Reported measurements

In the laboratory, Sn0.841Mn0.159Te shows a Curie temperature of 34 K.

In the laboratory, CoPt3 (cubic, ordered state) shows a Curie temperature of 290 K.

According to lab measurements, CeRu2Si0.5Ge1.5 has a Curie temperature of 10 K.

According to lab measurements, Dy0.6Er0.4Al2 (in 19 kOe field) has a Curie temperature of 49 K.